When Th (Fm-3m, fcc, for Th-Th) is measured, the bond length is 3.59 Å. Researchers measured KFe3(Si3Fe)O10(OH)2 (1M mica, mean of inner K-O bonds, for K-O) and found that its bond length is 3.055 Å. When Mn8O10Cl3 (I4/mmm, tetragonal, Mn(4) site, MnO8 cube, divalent Mn, for Mn-O, 298 K) is measured, the bond length is 2.32 Å. When CsCl (Fm-3m, rocksalt, for Cs-Cl) is measured, the bond length is 3.47 Å. When Mn0.98CoGe (Pnma, TiNiSi type, for Co-Ge, 296 K) is measured, the bond length is 2.336 Å. Researchers measured CaMgSi2O6 (diopside, average over the polyhedron, for Ca-O) and found that its bond length is 2.5 Å. Researchers measured BiOCl (for Bi-O) and found that its bond length is 2.31 Å. When Be3P2 (anti-Mn2O3 type, for Be-P) is measured, the bond length is 2.2 Å. When H2O2 (solid, after thermal correction, for O-H) is measured, the bond length is 1.008 Å. Researchers measured K2Mo6S6 (P63/m, powder, Tl2Mo6Se6 type, shortest of the Mo-chalcogen distances, for Mo-S) and found that its bond length is 2.44 Å. Researchers measured K4Nd(NCS)7(H2O)4 (C2/c, shorter of two distances, for Nd-N) and found that its bond length is 2.45 Å. Researchers measured Sc2Fe3Si5 (P4/mnc, Sc2Fe3Si5 type, for Sc-Sc) and found that its bond length is 3.7 Å.